{"formula": "ZnSe (direct, 300 K)", "source": "experimental", "band gap [eV]": 2.71}
{"formula": "SnIn4S8 (approximate)", "source": "experimental", "band gap [eV]": 2.0}
{"formula": "CsBr (Eu-doped phosphor)", "source": "experimental", "band gap [eV]": 7.3}
{"formula": "GaN (3C, direct)", "source": "experimental", "band gap [eV]": 3.27}
{"formula": "NiAs2 (ceramic, β, rammelsbergite, marcasite type, approximate thermal gap from 400-500 K data, sintered sample, resistivity versus temperature)", "source": "experimental", "band gap [eV]": 0.05}
{"formula": "CuGaSnSe4", "source": "experimental", "band gap [eV]": 1.42}
{"formula": "GaN (F-43m, film, zincblende, direct, on MgO, extrapolated to 0 K, photoreflectance, 0 K)", "source": "experimental", "band gap [eV]": 3.3}
{"formula": "CdTe (F-43m, zincblende, E(Gamma6)-E(Gamma8), 4.2 K)", "source": "experimental", "band gap [eV]": 1.6}
{"formula": "Nd2O3", "source": "experimental", "band gap [eV]": 4.7}
{"formula": "C (Fd-3m, polycrystal, diamond, indirect, CVD, 298 K)", "source": "experimental", "band gap [eV]": 5.5}
{"formula": "Te (Te-I, approximate value)", "source": "experimental", "band gap [eV]": 0.34}
{"formula": "C (Fd-3m, diamond, indirect, onset of absorption, natural diamond, optical absorption)", "source": "experimental", "band gap [eV]": 5.48}
{"formula": "Bi2Se3 (R-3m, trigonal)", "source": "experimental", "band gap [eV]": 0.2}
{"formula": "ZnS (cubic, optical width of forbidden band, luminescence spectroscopy and thermoluminescence, 10 K)", "source": "experimental", "band gap [eV]": 3.84}
{"formula": "CsSnI2Br", "source": "experimental", "band gap [eV]": 1.37}
{"formula": "KTaO3 (Pm-3m, perovskite, cubic, second of two analyses, Faraday effect, 77 K)", "source": "experimental", "band gap [eV]": 3.65}